formula & method & formation enthalpy [kJ/mol] \\
\hline
HgCl2 (298 K) & experiment & -226 \\
ZnSe (α, 298.15 K) & experiment & -179 \\